Reported measurements

Researchers measured ZnO (298 K) and found that its electron mobility is 0.015 m²/(V s).

When In0.5Ga0.5As (1e+14 carriers per cm³, random In/Ga arrangement, Hall, 50 K) is measured, the electron mobility is 5 m²/(V s).

Researchers measured InSb (film, approximate, 298 K) and found that its electron mobility is 6 m²/(V s).

Researchers measured SiC (α, highest reported value, Hall, 300 K) and found that its electron mobility is 0.04 m²/(V s).

Researchers measured InAs (film, 4e+15 carriers per cm³, undoped epitaxial layer on n++-InAs, 77 K) and found that its electron mobility is 4.7 m²/(V s).

When InP (293 K) is measured, the electron mobility is 0.68 m²/(V s).

When InAs (F-43m, 1e+17 carriers per cm³, zincblende, 300 K) is measured, the electron mobility is 2 m²/(V s).

When CdTe (F-43m, ZnS type, approximate value, 300 K) is measured, the electron mobility is 0.12 m²/(V s).